Values from experiment

Researchers measured SiO2 (Fd-3m, β-cristobalite, high-temperature phase) and found that its unit cell is a = 7.09 Å.
When PbF2 (Fm-3m, β, C1 (fluorite type), 520 K) is measured, the unit cell is a = 5.935 Å.
Researchers measured Sb (R-3m, A7, hexagonal axes) and found that its unit cell is a = 4.3 Å, c = 11.24 Å.
When Ba2PbO4 (I4/mmm, K2MgF4 type) is measured, the unit cell is a = 4.305 Å, c = 13.273 Å.
Researchers measured CdTe (F-43m, zincblende) and found that its unit cell is a = 6.464 Å.
When Fe3O4 is measured, the unit cell is a = 8.37 Å.
When Mo2C (hexagonal) is measured, the unit cell is a = 3 Å, c = 4.739 Å.
When MgSiO3 (powder, orthorhombic perovskite, quenched from high pressure, multiphase sample, measured at ambient pressure) is measured, the unit cell is c = 6.916 Å.
When USTe (PbCl2 type) is measured, the unit cell is a = 4.29 Å, b = 7.6 Å, c = 8.85 Å.
When ZnCrO4 (orthorhombic) is measured, the unit cell is a = 5.516 Å, b = 8.4 Å, c = 6.232 Å.
When La3Ni2B2N3 (tetragonal) is measured, the unit cell is a = 3.725 Å.
Researchers measured MnBr2 (P-3m1, CdI2 type) and found that its unit cell is a = 3.869 Å.
When Ba0.9Er0.1TiO3 (film, tetragonal perovskite, sol-gel film on SiO2/Si, annealed at 700 °C, 298 K) is measured, the unit cell is a = 4 Å, c = 4.007 Å.
When Au0.86Sn0.14 (P63/mmc, ζ, Mg type) is measured, the unit cell is a = 2.923 Å, c = 4.782 Å.
When LuNi2Al3 (P6/mmm, HoNi2.6Ga2.4 type) is measured, the unit cell is a = 9 Å, c = 4.032 Å.
Researchers measured Nb0.92W0.08 and found that its unit cell is a = 3.268 Å.
Researchers measured Mg3Si4O10(OH)2 (talc) and found that its unit cell is b = 5.299 Å.
When Au0.47Mn0.53 (tetragonal, 47 at.% Au, 343 K) is measured, the unit cell is c = 3.111 Å.
Researchers measured U3Si (Pm-3m, δ', Cu3Au type, phase stable above 765 C) and found that its unit cell is a = 4.346 Å.
When NbF4 (I4/mmm, SnF4 type) is measured, the unit cell is c = 8.162 Å.
When Ag5Sr (P6/mmm, D2d) is measured, the unit cell is a = 5.68 Å, c = 4.62 Å.
Researchers measured Ce5Ni1.4Sn1.6 (I4/mcm, Cr5B3 type) and found that its unit cell is a = 7.975 Å, c = 13.59 Å.
When Fe2.82Ti0.18O4 (Fd-3m, inverse spinel) is measured, the unit cell is a = 8.43 Å.
Researchers measured CoS (P63/mmc, NiAs type, 298 K) and found that its unit cell is a = 3.374 Å, c = 5.187 Å.